Experiment gives In (tetragonal, adiabatic, 300 K) an elastic constant C13 of 40.4 GPa.

Experiments find that CaCO3 (calcite) has an elastic constant C13 of 51.2 GPa.